Laboratory data

By experiment, one obtains for Ti0.4V0.5Mo0.1 (polycrystal, β, as-cast) a superconducting temperature of 6.2 K.
Measurements on TlBa2Ca3Cu4O10.5 yield a superconducting temperature of 120 K.
Measurements on (Tl0.5Pb0.5)Sr2CaCu2O7 (Tl-1212) yield a superconducting temperature of 80 K.
By experiment, one obtains for Nb0.4Re0.6 (I-43m, α-Mn type) a superconducting temperature of 2.5 K.
By experiment, one obtains for YbMo6S8 (Chevrel phase) a superconducting temperature of 9 K.
Measurements on La1.8Sr0.2CuO4 yield a superconducting temperature of 34 K.
Measurements on Ti0.98Rh0.02 (α martensite, as-cast) yield a superconducting temperature of 1.73 K.
By experiment, one obtains for Bi2.2Sr2Ca0.8Cu2O8 (Bi-2212, oxygen excess of unstated delta) a superconducting temperature of 84 K.
Measurements on In (tetragonal) yield a superconducting temperature of 3.4 K.
By experiment, one obtains for MoN (hexagonal, synthesised at 4 GPa, 1000 C) a superconducting temperature of 14.8 K.
Measurements on Bi2Pb0.3Sr2Ca2Cu2.6Co0.4O10.2863 (ceramic, Bi-2223, orthorhombic, nominal composition, sample 69% Bi-2223 with Bi-2212, sintered at 830 C) yield a superconducting temperature of 114 K.
Measurements on La (film, highest value, enhanced by optimised thin-film deposition) yield a superconducting temperature of 6.7 K.
Measurements on Zr75Rh25 (amorphous) yield a superconducting temperature of 4.55 K.
Measurements on SmBa2Cu3O7 (Pmmm, ceramic, orthorhombic YBa2Cu3O7 type, zero resistance) yield a superconducting temperature of 90 K.
By experiment, one obtains for C1.45La0.5Th0.5 (highest reported) a superconducting temperature of 14.2 K.
Measurements on FeSe (film, electron-doped by surface K deposition, approximate) yield a superconducting temperature of 46 K.